| Material | $E_g$ (eV) |
|---|---|
| MgBi2O6 | 1.8 |
| HgMg2 | 0 |
| Cs2MgGe3Se8 | 2.04 |
| Mg2YVO6 | 2.9 |